Measured properties

## C (monolayer, graphene, C 1s, on Ni(111), unresolved peak of mixed adsorption domains, for C)
Experimental results
core-level binding energy: 284.6 eV

## Se (3d, for Se)
Experimental results
core-level binding energy: 55.5 eV

## Sb (3d3/2, metallic Sb, for Sb)
Experimental results
core-level binding energy: 537.6 eV

## Cu2ZnSnS4 (2p3/2, second peak, tentatively disordered Cu, for Cu)
Experimental results
core-level binding energy: 932.79 eV

## Au (4f5/2, for Au)
Experimental results
core-level binding energy: 87.4 eV

## Pb (3d3/2, for Pb)
Experimental results
core-level binding energy: 2586 eV

## Al (2p, for Al)
Experimental results
core-level binding energy: 72.65 eV

## Ti (2p1/2, for Ti)
Experimental results
core-level binding energy: 459.9 eV

## FeSO4 (2p, species in wear transfer film, C 1s at 284.8 eV, for Fe)
Experimental results
core-level binding energy: 712.1 eV

## Ag2O (3d5/2, for Ag)
Experimental results
core-level binding energy: 368.6 eV

## Ga (3d, for Ga)
Experimental results
core-level binding energy: 18.5 eV

## CrN (1s, for N)
Experimental results
core-level binding energy: 396.8 eV

## BiOCl (powder, 2p1/2, for Cl)
Experimental results
core-level binding energy: 199.5 eV

## Cs2MoOCl5 (Mo 3d5/2, for Mo)
Experimental results
core-level binding energy: 231.9 eV

## Ba7Nb3.8Cr0.2MoO20.1 (hexagonal perovskite-related, 3d3/2, for Mo)
Experimental results
core-level binding energy: 235.6 eV

## W (4f7/2, for W)
Experimental results
core-level binding energy: 31.8 eV

## KCl (2p3/2, for Cl)
Experimental results
core-level binding energy: 198.6 eV

## KNbO3 (3d5/2, for Nb)
Experimental results
core-level binding energy: 206.7 eV

## Ag (4p3/2, for Ag)
Experimental results
core-level binding energy: 58.3 eV

## PbTe (4f7/2, for Pb)
Experimental results
core-level binding energy: 137.25 eV

## Ga2O3 (1s, C 1s set at 284.9 eV, for O)
Experimental results
core-level binding energy: 530.9 eV

## PrBa0.5Sr0.5Co2O5 (Pm-3m, cubic perovskite, 2p1/2, Co3+ component; oxygen content 5+delta; one value for Ba-deficient series x=0-0.08, for Co)
Experimental results
core-level binding energy: 792.5 eV

## WSe2 (film, 2H, 4f5/2, for W)
Experimental results
core-level binding energy: 34.47 eV

## BiFe0.99Zn0.01O3 (R3c, film, distorted perovskite R3c, 2p3/2, fitted Fe3+ component, annealed in air, for Fe)
Experimental results
core-level binding energy: 710.91 eV